Reported measurements

composition, source, longitudinal speed of sound [km/s]
"Bi12GeO20 (piezoelectrically excited pure longitudinal mode, along [111])", experimental, 3.332